Laboratory data

formula, source, unit cell
"HBr (Fm-3m, I, 130 K)", lab-measured, a = 5.815 Å
"SrTiO3 (tetragonal, approximate, pseudocubic subcell, below 107 K transition)", lab-measured, "a = 3.897 Å, c = 3.899 Å"
H3NSO3 (78 K), lab-measured, "a = 8.034 Å, b = 8.02 Å, c = 9.236 Å"
"PuMn2 (Fd-3m, MgCu2 type (C15), Mn-rich limit)", lab-measured, a = 7.26 Å
"La(OH)2Cl (La(OH)2Cl type, monoclinic)", lab-measured, "a = 6.325 Å, b = 3.992 Å, c = 6.934 Å"
"Dy6FeSb2 (powder, Fe2P type)", lab-measured, "a = 8.146 Å, c = 4.165 Å"
"Ca3SiO5 (powder, M2, high-temperature polymorph)", lab-measured, "a = 12.342 Å, b = 7.143 Å, c = 25.434 Å"
"Ca3In0.5Nb1.5Ga3O12 (Ia-3d, ceramic, garnet, small amount of second phase present)", lab-measured, a = 12.58 Å